Values from experiment

Measurements on NdOF yield a density of 6.69 g/cm³.
By experiment, one obtains for (NH4)3FeCl5 (Pnma, powder) a density of 1.7 g/cm³.
By experiment, one obtains for ZnGa2Se4 (structure assignment uncertain) a density of 5.21 g/cm³.
By experiment, one obtains for RhBi4 (α) a density of 11 g/cm³.
By experiment, one obtains for Al (99.5% commercial purity) a density of 2.7 g/cm³.
By experiment, one obtains for CdS (hawleyite) a density of 4.835 g/cm³.
By experiment, one obtains for TcOF4 (P63/m, trimeric form, X-ray density) a density of 3.42 g/cm³.
Measurements on FePSe (P21/c, arsenopyrite type, 298 K) yield a density of 6.2 g/cm³.
By experiment, one obtains for CuInS2 (roquesite, given as specific gravity) a density of 4.8 g/cm³.
By experiment, one obtains for Pb4Zn2(SO4)(SiO4)(Si2O7) (queitite) a density of 6.07 g/cm³.
By experiment, one obtains for NaB15 (Imma, calculated from the unit cell) a density of 2.428 g/cm³.
Measurements on CsBr (293 K) yield a density of 4.45 g/cm³.
Measurements on Cu0.64Y3Sn1.09S7 (hexagonal, calculated from X-ray cell) yield a density of 4.374 g/cm³.
By experiment, one obtains for Na2S2O7 (298 K) a density of 2.658 g/cm³.
By experiment, one obtains for MnSiO3 (rhodonite, 298 K) a density of 3.71 g/cm³.
By experiment, one obtains for Se (β, hexagonal) a density of 4.79 g/cm³.
Measurements on Fe (rounded value, 298 K) yield a density of 7.9 g/cm³.
By experiment, one obtains for RhP2 a density of 6.119 g/cm³.
Measurements on CaAl2Si2O8 (anorthite, approximate, 298 K) yield a density of 2.77 g/cm³.
Measurements on Al6(PO4)2(PO3OH)2(OH)8(H2O)4 (planerite, triclinic) yield a density of 2.68 g/cm³.
By experiment, one obtains for SrO (Fm-3m, rock salt, X-ray density, 300 K) a density of 4.99 g/cm³.
Measurements on Pb9As4S15 (gratonite, specific gravity of mineral) yield a density of 6.22 g/cm³.
Measurements on CrI2 yield a density of 5.2 g/cm³.
By experiment, one obtains for In (distorted fcc) a density of 7.31 g/cm³.
By experiment, one obtains for RbH (298 K) a density of 2.59 g/cm³.
By experiment, one obtains for Be3Al2Si6O18 (beryl, from specific gravity) a density of 2.75 g/cm³.
By experiment, one obtains for Ni5.68SiSe2 (tetragonal, calculated from X-ray cell) a density of 7.37 g/cm³.
By experiment, one obtains for Pb0.88La0.12Zr0.4Ti0.6O3 (ceramic) a density of 7.7 g/cm³.
By experiment, one obtains for Al2O3 (R-3c, corundum, yellow sapphire, specific gravity) a density of 4 g/cm³.
By experiment, one obtains for Bi2PbTe2S2 (P-3m1, aleksite, calculated from X-ray cell) a density of 7.59 g/cm³.
Measurements on B (whisker) yield a density of 2.3 g/cm³.
By experiment, one obtains for KMgV5O14(H2O)8 (P-1, hummerite, calculated from X-ray cell) a density of 2.53 g/cm³.